Mn5Si3 by measurement -> heat of fusion 41.3 kcal/mol
Sm by measurement -> heat of fusion 2.06 kcal/mol
HBr (solid, triple point) by measurement -> heat of fusion 0.575 kcal/mol
Co by measurement -> heat of fusion 3.85 kcal/mol
Al2O3 (α) by measurement -> heat of fusion 26 kcal/mol
H2SO4 by measurement -> heat of fusion 2.559 kcal/mol
Li2SO4 by measurement -> heat of fusion 1.975 kcal/mol
(NPF2)3 by measurement -> heat of fusion 4.97 kcal/mol
CsCl by measurement -> heat of fusion 4.96 kcal/mol
ICl (β) by measurement -> heat of fusion 2.27 kcal/mol
Nd by measurement -> heat of fusion 1.705 kcal/mol
Pb by measurement -> heat of fusion 1.21 kcal/mol
Na2SO4 by measurement -> heat of fusion 5.7 kcal/mol
(NPF2)4 by measurement -> heat of fusion 5.03 kcal/mol
Mn5Si3 by measurement -> heat of fusion 41.2 kcal/mol
Tl (β) by measurement -> heat of fusion 1.03 kcal/mol